## C (Fd-3m, diamond, 298.15 K)
Lab-measured results
standard entropy: 2.38 J/(mol K)

## Na3AlF6 (monoclinic, 298.15 K)
Lab-measured results
standard entropy: 238 J/(mol K)

## TaCl5 (298 K)
Lab-measured results
standard entropy: 221.8 J/(mol K)

## ZnCO3 (298 K)
Lab-measured results
standard entropy: 82.43 J/(mol K)

## Cr3Si (cubic, 298 K)
Lab-measured results
standard entropy: 85.8 J/(mol K)

## Se (α, α here denotes the standard-state solid, 298.15 K)
Lab-measured results
standard entropy: 42.442 J/(mol K)

## CoSO4 (298 K)
Lab-measured results
standard entropy: 118 J/(mol K)

## UO2(NO3)2(H2O)3 (298.15 K)
Lab-measured results
standard entropy: 367.9 J/(mol K)